When BeO (ceramic, α, hexagonal, 99.5% pure, density 3.01 g/cm3) is measured, the shear modulus is 148 GPa.
When Mg (along 44.5 deg from c) is measured, the shear modulus is 18.03 GPa.
Researchers measured Al2O3 (ceramic, 99.9% Al2O3, 298 K) and found that its shear modulus is 158 GPa.
Researchers measured KCl (rocksalt) and found that its shear modulus is 8.5 GPa.
Researchers measured Zn (hcp, commercial purity) and found that its shear modulus is 36 GPa.
When Rh (fcc) is measured, the shear modulus is 147 GPa.
When KAl3Si3O10(OH)2 (muscovite, isotropic aggregate, 298 K) is measured, the shear modulus is 35.3 GPa.
When ZrB2 (P6/mmm, AlB2 type) is measured, the shear modulus is 220 GPa.